composition	Debye temperature (experimental) [K]
CuZn (Pm-3m, β' (CsCl type), Debye model fit to recoilless fraction)	249
NaBr (Fm-3m)	225
Si (cubic, measured at about half the Debye temperature)	652
Tm (value at 0 K, elastic)	200
Au (approximate)	170
Ba8Ni2.9Si43.1 (clathrate type-I, calorimetric)	448
MgBaF4 (orthorhombic, Hill average of measured single-crystal constants, elastic, 293 K)	367
Pu (monoclinic, determined at low temperature)	150
Pb (Fm-3m, fcc)	86
Be (measured at about half the Debye temperature)	1440
Ba8Zn5.7Ge40 (clathrate, resistivity)	210
Pd (limit at 0 K, elastic)	276
PbTe (Fm-3m, powder, rocksalt, overall value, diffraction)	135
U (low-temperature limit (0 K))	222
Ni75Al25 (Pm-3m, Cu3Au type, from fit at 10 to 15 K, calorimetric)	467
KI (low-temperature T^3 limit, calorimetric)	131
Mn (P4132, β-Mn)	330
Cu (from elastic constants, elastic)	340
Mg2SiO4 (Pnma, forsterite, elastic)	760
RbBr (Fm-3m, NaCl structure, low-temperature limit, calorimetric, 0 K)	131
C8K (from low-temperature T^3 term, calorimetric)	235
TiC (per gram-atom of alloy, calorimetric)	845
Au (from compressibility, density and Poisson's ratio, isotropic, elastic)	166
LiCl (Fm-3m, rock salt, from room-temperature elastic constants, Hill average, elastic, 300 K)	398
Ag (fcc, at T near the Debye temperature, diffraction)	210
LiF (extrapolated to 0 K, elastic, 0 K)	734
Ru (hexagonal)	600
V3Ga (argon-quenched from 1250 °C, calorimetric, 0 K)	310
La2CuO4 (ceramic, calorimetric)	460
NaCl (Fm-3m, rock salt, Hill average from single-crystal constants, elastic, 297 K)	306
Ni (low-temperature value, T < theta/100, calorimetric)	440
Ar (solid, at T about half the Debye temperature, calorimetric)	90